Reported measurements

## CaMgSi2O6 (diopside)
Experimental results
elastic constant C46: 7.3 GPa